As measured, (ZrO2)0.97(Y2O3)0.03 (ceramic, 3 mol% Y2O3) is found to have a linear thermal expansion coefficient of 9.9 10⁻⁶/K.
Sc2(MoO4)3 (orthorhombic, along c, 183 to 298 K) was studied experimentally, and its linear thermal expansion coefficient equals -8.83 10⁻⁶/K.
Ge (10 K) was studied experimentally, and its linear thermal expansion coefficient equals 0.0045 10⁻⁶/K.
Mo3Si (Pm-3n, A15, 298 to 773 K) was studied experimentally, and its linear thermal expansion coefficient equals 5.69 10⁻⁶/K.
As measured, MgO (periclase) is found to have a linear thermal expansion coefficient of 13 10⁻⁶/K.
CaAl2Si2O8 (ceramic, anorthite, 95 to 97% pure, 298 to 473 K) was studied experimentally, and its linear thermal expansion coefficient equals 4 10⁻⁶/K.
As measured, MgB2 (P6/mmm, along a, 11 to 297 K) is found to have a linear thermal expansion coefficient of 5.4 10⁻⁶/K.
As measured, Al2O3 (ceramic, mean coefficient, 773 K) is found to have a linear thermal expansion coefficient of 7.7 10⁻⁶/K.
As measured, YAlO3 (orthorhombic perovskite, Nd-doped, along a) is found to have a linear thermal expansion coefficient of 9.5 10⁻⁶/K.
As measured, Be2SiO4 (R-3, phenacite, in the basal plane, 313 K) is found to have a linear thermal expansion coefficient of 2.99 10⁻⁶/K.
Fe (bcc, 700 K) was studied experimentally, and its linear thermal expansion coefficient equals 15.7 10⁻⁶/K.
PbTe (100 K) was studied experimentally, and its linear thermal expansion coefficient equals 17.7 10⁻⁶/K.
As measured, CdSe (hexagonal, point group 6mm, along c, 77 to 298 K) is found to have a linear thermal expansion coefficient of 2.45 10⁻⁶/K.
C (monolayer, graphene, in the basal plane, 298 K) was studied experimentally, and its linear thermal expansion coefficient equals -7 10⁻⁶/K.
KH2PO4 (along c, 223 to 323 K) was studied experimentally, and its linear thermal expansion coefficient equals 44 10⁻⁶/K.
As measured, W (polycrystal, forged or extruded, 298 K) is found to have a linear thermal expansion coefficient of 4.5 10⁻⁶/K.
As measured, Zn (273 to 373 K) is found to have a linear thermal expansion coefficient of 36 10⁻⁶/K.
As measured, Ti (commercially pure, Grade 1, 293 to 1088 K) is found to have a linear thermal expansion coefficient of 10.1 10⁻⁶/K.
As measured, LiAlSiO4 (eucryptite, 293 to 973 K) is found to have a linear thermal expansion coefficient of -8.6 10⁻⁶/K.
MgAl2O4 (ceramic, spinel, 293 to 773 K) was studied experimentally, and its linear thermal expansion coefficient equals 7.2 10⁻⁶/K.
As measured, Fe0.6466Ni0.2955Co0.0579 (293 K) is found to have a linear thermal expansion coefficient of 0 10⁻⁶/K.
ThO2 was studied experimentally, and its linear thermal expansion coefficient equals 9.54 10⁻⁶/K.
H2O (ice, 273 K) was studied experimentally, and its linear thermal expansion coefficient equals 55.8 10⁻⁶/K.
MgO (Fm-3m, NaCl type, mean coefficient on heating, labelled alpha-1000) was studied experimentally, and its linear thermal expansion coefficient equals 12.4 10⁻⁶/K.